Measured properties

Ru (hcp, for Ru-Ru) by measurement -> bond length 2.7 Å
Y2O3 (Y on C2 site, 2 of 6 bonds, for Y-O) by measurement -> bond length 2.3 Å
NdB6 (Pm-3m, CaB6 type, within B6 octahedron, for B-B) by measurement -> bond length 1.8 Å
Fe (Im-3m, δ, A2 (bcc), for Fe-Fe, 1667 K) by measurement -> bond length 2.5 Å
ZnSb (orthorhombic, for Zn-Zn) by measurement -> bond length 2.8 Å
Ge (diamond, for Ge-Ge, 298 K) by measurement -> bond length 2.5 Å
Sc3CoC4 (Sc(1) site, for Sc-C) by measurement -> bond length 2.4 Å
Si (Fd-3m, diamond, for Si-Si) by measurement -> bond length 2.3 Å